Experimental results

[experimental] La2S3 (I41/acd, β): unit cell = c = 20.64 Å
[experimental] Tb5Fe2B6H8.9 (R-3m, 298 K): unit cell = a = 5.419 Å, c = 24.19 Å